{"formula": "In (freezing point)", "source": "experimental", "melting point [°C]": 156.63}
{"formula": "Pu", "source": "experimental", "melting point [°C]": 641}
{"formula": "Cr3Pt", "source": "experimental", "melting point [°C]": 1499}
{"formula": "PbBi4Te7 (incongruent)", "source": "experimental", "melting point [°C]": 570}
{"formula": "LiBH4", "source": "experimental", "melting point [°C]": 280}
{"formula": "SmGa2Se4 (incongruent, peritectic)", "source": "experimental", "melting point [°C]": 927}
{"formula": "Tb", "source": "experimental", "melting point [°C]": 1353}
{"formula": "Mg5Gd", "source": "experimental", "melting point [°C]": 658}
{"formula": "AgLa", "source": "experimental", "melting point [°C]": 886}
{"formula": "ZrC (Fm-3m, rocksalt, congruent)", "source": "experimental", "melting point [°C]": 3420}
{"formula": "K2SmCl5 (incongruent)", "source": "experimental", "melting point [°C]": 570}
{"formula": "Tl", "source": "experimental", "melting point [°C]": 301.18}
{"formula": "Ca3B2O6", "source": "experimental", "melting point [°C]": 1490}
{"formula": "Be2B (incongruent)", "source": "experimental", "melting point [°C]": 1500}
{"formula": "Na2In2GeSe6 (monoclinic, congruent)", "source": "experimental", "melting point [°C]": 671}
{"formula": "Sc4Sr3O9", "source": "experimental", "melting point [°C]": 2230}
{"formula": "Na6Tl (incongruent)", "source": "experimental", "melting point [°C]": 77.4}
{"formula": "V2O5", "source": "experimental", "melting point [°C]": 685}
{"formula": "CoTiO3", "source": "experimental", "melting point [°C]": 1463}
{"formula": "InP", "source": "experimental", "melting point [°C]": 1050}
{"formula": "Ga4S5", "source": "experimental", "melting point [°C]": 960}
{"formula": "SrSe (cubic)", "source": "experimental", "melting point [°C]": 1600}
{"formula": "Ni(NO3)2(H2O)6 (monoclinic, incongruent, loses water to trihydrate)", "source": "experimental", "melting point [°C]": 56.7}
{"formula": "TiC (fcc)", "source": "experimental", "melting point [°C]": 3200}
{"formula": "MgO", "source": "experimental", "melting point [°C]": 2807}
{"formula": "Li2CO3", "source": "experimental", "melting point [°C]": 723}
{"formula": "Sb (silvery form)", "source": "experimental", "melting point [°C]": 630.74}
{"formula": "Ga2O3 (C2/m, β, approximate)", "source": "experimental", "melting point [°C]": 1820}
{"formula": "CrB2", "source": "experimental", "melting point [°C]": 2217}
{"formula": "Co", "source": "experimental", "melting point [°C]": 1498}
{"formula": "VN", "source": "experimental", "melting point [°C]": 2050}
{"formula": "(PNCl2)3", "source": "experimental", "melting point [°C]": 114}